Experimental results

Researchers measured WO3 (P4/nmm, powder, tetragonal, 1223 K) and found that its unit cell is a = 5.272 Å, c = 3.92 Å. Researchers measured C (Fd-3m, diamond) and found that its unit cell is a = 3.56 Å.